Mg2Ge is characterized by a forbidden gap of 0.54 eV.

BaHgGeSe4 is a semiconductor with a forbidden gap of approximately 2.49 eV.